Measured properties

- B4C (abrasive grain): Knoop hardness (measured) 2760 kgf/mm²
- SiC (approximate, abrasive grain): Knoop hardness (measured) 2400 kgf/mm²
- ThC2 (monoclinic): Knoop hardness (measured) 800 kgf/mm²
- Pb (fcc): Knoop hardness (measured) 7 kgf/mm²
- TiB2 (ceramic, 2 kg load): Knoop hardness (measured) 1849 kgf/mm²
- CaF2: Knoop hardness (measured) 100 kgf/mm²
- Pd (film, as deposited contact plating): Knoop hardness (measured) 260 kgf/mm²
- Si3N4 (hexagonal): Knoop hardness (measured) 3100 kgf/mm²